Researchers measured VNb2Sn (Pm-3n, polycrystal, beta-W type) and found that its unit cell is a = 5.17 Å.
Researchers measured EuPdGe (EuNiGe type, monoclinic, gamma = 132.64 deg) and found that its unit cell is a = 6.13 Å, b = 7.93 Å, c = 7.44 Å.
Researchers measured Y6FeGe2S14 (hexagonal) and found that its unit cell is a = 9.76 Å.
Researchers measured TiRh (monoclinic) and found that its unit cell is a = 2.96 Å, b = 2.86 Å, c = 3.41 Å.